Experimental results

Researchers measured Zn (P63/mmc, hcp, in the basal plane, 293 K) and found that its resistivity is 5.89 μΩ cm. Researchers measured Pu (α, approximate maximum of resistivity, 100 K) and found that its resistivity is 157 μΩ cm. When Be (polycrystal, 373.2 K) is measured, the resistivity is 5.3 μΩ cm. Researchers measured Cu0.990Zn0.010 (99 wt% Cu, 300 K) and found that its resistivity is 2.02 μΩ cm.